## TlNiCl3 (P63/mmc, hexagonal)
Measured results
magnetic order: antiferromagnetic

## GdAg (amorphous, sputtered amorphous alloy)
Measured results
magnetic order: ferromagnetic

## Mn5Ge3 (P63/mcm, film, D8_8, epitaxial on Ge(111))
Measured results
magnetic order: ferromagnetic

## Mn80Ir20 (film)
Measured results
magnetic order: antiferromagnetic

## CuF2 (P21/c, canted, weak ferromagnetic moment)
Measured results
magnetic order: antiferromagnetic

## Cu2MnSn (Heusler, ordered)
Measured results
magnetic order: ferromagnetic

## Cr5(CN)12(H2O)10
Measured results
magnetic order: ferrimagnetic

## HoCo4B4
Measured results
magnetic order: antiferromagnetic